For NiMn, the band gap is zero.

UNi2Ge2 is a metallic conductor, and has no band gap.